[experimental] Al4SiO8 (Pbam, mullite, 298 K): density = 3.1 g/cm³
[experimental] NaMg3Al6B3Si6O27(OH)4 (R3m, dravite (tourmaline), 298 K): density = 3 g/cm³
[experimental] As (299 K): density = 5.8 g/cm³
[experimental] P (γ): density = 2.2 g/cm³
[experimental] S (amorphous, specific gravity 60/60 F, 289 K): density = 2 g/cm³
[experimental] MgAlPO5 (β, monoclinic, calculated from X-ray cell, 823 K): density = 2.7 g/cm³
[experimental] ZnSO4(H2O)7 (293 to 298 K): density = 2 g/cm³
[experimental] Hg2Cl2 (calomel, 293 K): density = 7 g/cm³
[experimental] Li2SO4(H2O) (P21, monoclinic): density = 2.1 g/cm³
[experimental] (NH4)2SO4 (given as specific gravity): density = 1.8 g/cm³
[experimental] Al2O3 (ceramic, sintered grade, density 3.9 g/cm3): density = 3.9 g/cm³
[experimental] ZnBr2 (orthorhombic, 295 K): density = 4.2 g/cm³
[experimental] GaP: density = 4.1 g/cm³
[experimental] Ca4Na2Ti4Si3O18F2 (fersmannite): density = 3.4 g/cm³
[experimental] Cu5FeS4 (bornite, given as specific gravity): density = 5 g/cm³
[experimental] NaFe9(PO4)6(OH)10(H2O)5 (kidwellite, monoclinic): density = 3 g/cm³